Measured properties

- Sm2O3 (self-diffusion, 99.9% pure, for O): diffusion prefactor D0 (lab-measured) 9.2e-06 cm²/s
- Ni0.506Al0.494 (for Co, 1323 to 1623 K): diffusion prefactor D0 (lab-measured) 0.0044 cm²/s